Researchers measured Hf (sublimation enthalpy at 298 K, 298 K) and found that its cohesive energy is 618 kJ/mol.
Researchers measured Pr (enthalpy of sublimation) and found that its cohesive energy is 356 kJ/mol.
When Fe (bcc, atomisation enthalpy at 298 K, 298 K) is measured, the cohesive energy is 418 kJ/mol.
When Cu (standard sublimation enthalpy, 298 K) is measured, the cohesive energy is 337 kJ/mol.
Researchers measured Re (standard sublimation enthalpy to atoms) and found that its cohesive energy is 770 kJ/mol.
Researchers measured BeO (enthalpy of atomization) and found that its cohesive energy is 1170 kJ/mol.
When Mn (bulk heat of sublimation) is measured, the cohesive energy is 283 kJ/mol.
Researchers measured Ba (standard enthalpy of atomisation, 298 K) and found that its cohesive energy is 178 kJ/mol.
When K (enthalpy of atomisation at 298 K, not 0 K, 298 K) is measured, the cohesive energy is 89 kJ/mol.
Researchers measured Gd (enthalpy of formation of gas atoms at 298 K, 298 K) and found that its cohesive energy is 398 kJ/mol.
When Nb is measured, the cohesive energy is 721 kJ/mol.
When Ni (atomisation enthalpy) is measured, the cohesive energy is 430 kJ/mol.
When Ta (enthalpy of atomisation at 298 K, not 0 K, 298 K) is measured, the cohesive energy is 782 kJ/mol.
Researchers measured ScAs and found that its cohesive energy is 945 kJ/mol.
When C (atomization enthalpy at 25 C, 298 K) is measured, the cohesive energy is 717 kJ/mol.
When ZnSO4 (enthalpy at 298 K, per formula unit, 298.15 K) is measured, the cohesive energy is 2390 kJ/mol.
Researchers measured Ni (fcc, heat of atomization at 298 K, 298 K) and found that its cohesive energy is 426 kJ/mol.
Researchers measured C (graphite, atom formation energy from graphite) and found that its cohesive energy is 717 kJ/mol.
When Lu is measured, the cohesive energy is 428 kJ/mol.
When Li (atomisation enthalpy at 298.15 K, 298.15 K) is measured, the cohesive energy is 159 kJ/mol.
Researchers measured Cu (from thermochemical data, at 0 K, 0 K) and found that its cohesive energy is 339 kJ/mol.
When Ru (enthalpy of atomization at 298.15 K, 298.15 K) is measured, the cohesive energy is 643 kJ/mol.
When Tc (sublimation enthalpy to monatomic gas at 298 K, 298 K) is measured, the cohesive energy is 678 kJ/mol.
Researchers measured Rb (atomization enthalpy of standard state, 298 K) and found that its cohesive energy is 82 kJ/mol.
When P (enthalpy of atomization at 298 K, 298 K) is measured, the cohesive energy is 315 kJ/mol.
Researchers measured Gd (enthalpy of atomization) and found that its cohesive energy is 398 kJ/mol.
Researchers measured Ag (enthalpy of atomization at 298 K, 298 K) and found that its cohesive energy is 286 kJ/mol.
When Cd (enthalpy of atomization at 298 K, 298 K) is measured, the cohesive energy is 112 kJ/mol.
When ZnCl2 (standard enthalpy of atomisation at 298 K, 298 K) is measured, the cohesive energy is 789 kJ/mol.
When Se (standard enthalpy of atomisation, 298 K) is measured, the cohesive energy is 227 kJ/mol.
Researchers measured Li (atomisation enthalpy at 298 K, from the element's standard state, 298 K) and found that its cohesive energy is 162 kJ/mol.
When Re (enthalpy of atomisation, 298 K) is measured, the cohesive energy is 791 kJ/mol.